Laboratory data

Experiment gives Nb (tunnelling) an electron–phonon coupling constant of 1.2.
Experiments find that Ir (empirical, from tunnelling, Tc and specific heat) has an electron–phonon coupling constant of 0.34.
Experiment gives Mo (Im-3m, bcc) an electron–phonon coupling constant of 0.41.
Experiments find that In2Bi (tunnelling) has an electron–phonon coupling constant of 1.4.
Experiment gives Nb3Sn (film, low-resistivity film, Tc 17.8 K, McMillan) an electron–phonon coupling constant of 1.8.
Experiment gives La0.65Al0.35 (amorphous, from thermopower enhancement, melt-spun) an electron–phonon coupling constant of 0.77.
Experiment gives Nb0.5Zr0.5 (Im-3m, bcc, McMillan) an electron–phonon coupling constant of 0.88.
Experiment gives Mg2Al3 (R3m, β', Coulomb parameter taken as 0.13, McMillan) an electron–phonon coupling constant of 0.42.